Reported measurements

Researchers measured MoCl3 (short distance within metal-metal bonded pair, for Mo-Mo) and found that its bond length is 2.76 Å. Researchers measured (NH4)2Cu(H2O)6(SO4)2 (to H2O, longest pair of distorted octahedron, for Cu-O) and found that its bond length is 2.21 Å. Researchers measured ErVO4 (I41/a, scheelite, high-pressure form, for V-O) and found that its bond length is 1.722 Å. Researchers measured Li0.02K0.392Na0.588NbO3 (Amm2, ceramic, orthorhombic perovskite, shortest of three Nb-O distances; 0.5 wt% ZnO added, for Nb-O) and found that its bond length is 1.776 Å. When NbTe2 (CdX2 type, for Nb-Te) is measured, the bond length is 2.82 Å. Researchers measured Ca3(SiO3OH)2(H2O)2 (afwillite, average over silicate tetrahedra, for Si-O) and found that its bond length is 1.635 Å. When AmN (Fm-3m, NaCl type (B1), for Am-N) is measured, the bond length is 2.5 Å. When Ga2MgO4 (Fd-3m, spinel, for Ga-O) is measured, the bond length is 1.94 Å.